Experimental results

compound	cohesive energy (experimental) [kcal/mol]
Ag (sublimation enthalpy at 298 K, 298 K)	69.1
InAs (F-43m, sphalerite, heat of atomization from formation and evaporation heats)	139.8
Ti (heat of formation of monatomic gas)	112.6
Sr (enthalpy of formation of gaseous atoms at 298 K, 298 K)	39
C (sublimation enthalpy at 298 K, 298 K)	171.7
Ga (heat of sublimation to monatomic gas at 298 K, 298 K)	64.8
Cu (enthalpy of atomization at 298 K, 298 K)	80.7
Ga (atomisation enthalpy at 298 K, 298 K)	65
Pr (300 K)	86
K (enthalpy of atomization at 300 K, 300 K)	21
NaH (298 K)	91.8
CuCl	142.7
Hf (heat of atomization at 298 K, 298 K)	160
Ag (enthalpy of formation of gaseous atoms, 298 K)	68
AgCl (298 K)	127.2
AlSb (ZnS type, atomization enthalpy at 298 K, 298 K)	160